Experimental results

| composition | monoclinic angle β [°], experimental |
|---|---|
| PbAs2S4 (scleroclase, substructure cell only) | 90 |
| GaAsO4 (monoclinic, high-pressure form, synthesised at 3-7 GPa) | 110.5 |
| Na2Mg3Al2(OH)2Si8O22 (glaucophane) | 103.76 |
| ErCl3 (monoclinic, rounded value given for the whole DyCl3-LuCl3 series) | 111 |
| I2Sb2F11 | 103.75 |
| Tl2Zn(H2O)6(SeO4)2 | 105.59 |
| Tm2Rh3Ge5 (Lu2Co3Si5 type) | 92.4 |
| Na8Hg3 (β, monoclinic, distorted Li3Bi) | 90.7 |
| KNdP4O12 (monoclinic) | 91.97 |
| (PbS)1.12VS2 (monoclinic misfit layer, PbS sublattice) | 94.76 |
| NaNiFe2(AsO4)3 | 114.2 |
| BaBiO3 (monoclinic perovskite, 298 K) | 90.17 |
| PaBr5 (α, monoclinic) | 108 |
| Li2In2GeSe6 (monoclinic) | 109.83 |
| BaAl2Ge2O8 (celsian type) | 114.93 |
| Na2Si4O8(OH)2(H2O)4 (makatite) | 90.64 |
| K(UO2)(CrO4)(OH)(H2O)1.5 | 104.1 |
| Mg7SiB2N8 (monoclinic) | 100.98 |
| (H3O)Fe3(HPO4)2(H2PO4)6(H2O)4 | 90.64 |
| NaZn2(BH4)5 (powder, P21/c, 298 K) | 112.66 |
| Ba2SnS4 (α, monoclinic) | 112.97 |
| Na3LiTi2O2(Si2O6)2(H2O)2 (lintisite) | 91.03 |
| As5.5Pb28S46Sb6.5 (geocronite, jordanite type) | 118.02 |
| Cs2K2Mo8P12O52 | 92.07 |
| Rb9O2 (223 K) | 104.39 |
| CeP5O14 (type I) | 90.45 |
| K0.01Na0.86Ca1.94Fe0.88Mg2.80Al3.33Cr0.22Si5.78O22(OH)2 (powder, amphibole, natural crystal, microprobe composition) | 105.22 |
| Cs4SnO4 | 111.79 |
| Cu2P4O12 (Cu2P4O12 type cyclotetraphosphate) | 118.66 |
| CaMgSi2O6 (diopside (clinopyroxene)) | 105.63 |
| Co(NH3)4(CO3)(NO3)(H2O)0.5 | 91.41 |
| LiBaGaF6 (LiBaCrF6 type) | 90.41 |